Laboratory data

By experiment, one obtains for NiCl2 (CdCl2 type, 298 K) a formation enthalpy of -76 kcal/mol.
Measurements on NaH (Fm-3m, rock-salt, 298 K) yield a formation enthalpy of -14 kcal/mol.
By experiment, one obtains for Mo2N (298.15 K) a formation enthalpy of -20 kcal/mol.
By experiment, one obtains for Te (amorphous, amorphous precipitate, relative to crystalline Te, 298 K) a formation enthalpy of 2.7 kcal/mol.